The bandgap is 0 eV for CeNi2B2C and 2.0 eV for Ce2S3.